[measured] PrPbSe2 (incongruent): melting point = 1248 °C
[measured] Nb0.9Ta0.1: melting point = 2490 °C
[measured] PSBr3: melting point = 37.8 °C
[measured] HI: melting point = -51 °C
[measured] Ti6Sn5 (β, congruent): melting point = 1494 °C
[measured] UAl2 (congruent): melting point = 1590 °C
[measured] Cs2TiF6: melting point = 781 °C
[measured] Pb3SeO5 (incongruent): melting point = 760 °C
[measured] (NH4)Fe(SO4)2(H2O)12 (Pa-3, lonecreekite): melting point = 40 °C
[measured] Na3MnF6: melting point = 800 °C
[measured] Cu2CdSnSe4 (tetragonal, incongruent): melting point = 782 °C
[measured] H2SO4(H2O)2 (congruent): melting point = -38.9 °C